The conduction band of MgTe lies 3.5 eV above its valence band. Ag2Te is a narrow-gap material whose band gap is 0.06 eV. AgAlTe2 (E_g = 2.27 eV) is a semiconductor. Take the band gap of Cu2ZnSiTe4 to be 1.47 eV.